As measured, Na2.4U1.6F8.8 (Fm-3m, α, disordered fluorite type, X-ray density) is found to have a density of 5.66 g/cm³. Na3Mn5Si8O24 (C2/m, ungarettiite, measured specific gravity) was studied experimentally, and its density equals 3.52 g/cm³. BP (F-43m, sphalerite, theoretical (X-ray) density) was studied experimentally, and its density equals 2.97 g/cm³. ZnO (zincite, printed as specific gravity of mineral) was studied experimentally, and its density equals 5.7 g/cm³. KHSO4 (rhombic, specific gravity) was studied experimentally, and its density equals 2.322 g/cm³. As measured, SrCrO4 (powder) is found to have a density of 3.75 g/cm³. CaCl2(H2O)6 (antarcticite) was studied experimentally, and its density equals 1.68 g/cm³. As measured, Cu3(CO3)2(OH)2 (azurite, specific gravity) is found to have a density of 3.8 g/cm³. Mo (wire, 298 K) was studied experimentally, and its density equals 10.3 g/cm³. Pb4S3I2 (polycrystal, orthorhombic high-pressure phase, calculated from lattice parameters) was studied experimentally, and its density equals 7.564 g/cm³. KAl2(PO4)2OH(H2O)2 (orthorhombic) was studied experimentally, and its density equals 2.55 g/cm³. Li3PO4(H2O)0.5 was studied experimentally, and its density equals 2.41 g/cm³. As measured, FeSiO3 (ferrosilite (pyroxene)) is found to have a density of 3.99 g/cm³. (NH4)2PbCl6 was studied experimentally, and its density equals 2.925 g/cm³. XeF2 (tetragonal, from unit cell) was studied experimentally, and its density equals 4.32 g/cm³. Na2SO4 (thenardite, from specific gravity) was studied experimentally, and its density equals 2.66 g/cm³. As measured, Ca0.1Sr0.2Ba0.7Fe11.9La0.1O19 (P63/mmc, ceramic, magnetoplumbite) is found to have a density of 5.32 g/cm³. As measured, CsInSn2Se6 (trigonal, calculated from X-ray cell) is found to have a density of 5.02 g/cm³. SrSi was studied experimentally, and its density equals 3.47 g/cm³. As measured, MgSiO3 (given as specific gravity) is found to have a density of 3.18 g/cm³. Ca2NaSi3O8(OH) (pectolite, approximate) was studied experimentally, and its density equals 2.87 g/cm³. Ag4HgGe2S7 (monoclinic, calculated from X-ray cell) was studied experimentally, and its density equals 5.321 g/cm³. SnTe (717 K) was studied experimentally, and its density equals 6.266 g/cm³. Al4SiO8 (mullite, white fused mullite, 75.6% Al2O3) was studied experimentally, and its density equals 3.05 g/cm³. As measured, Tl4SnS4 (monoclinic) is found to have a density of 6.9 g/cm³. K2SO4 was studied experimentally, and its density equals 2.663 g/cm³. As measured, Al2O3 (hexagonal, theoretical density, 298 K) is found to have a density of 3.98 g/cm³. As measured, Cu2HgGeS4 (Pmn21, wurtz-stannite, 300 K) is found to have a density of 5.526 g/cm³. U3O8 (orthorhombic, X-ray density) was studied experimentally, and its density equals 8.39 g/cm³. As measured, ZrSiO4 (zircon, natural, 1.3 wt% HfO2) is found to have a density of 4.63 g/cm³. As measured, ZnGa2Te4 (defect chalcopyrite (uncertain)) is found to have a density of 5.67 g/cm³. KO2 (298 K) was studied experimentally, and its density equals 2.16 g/cm³.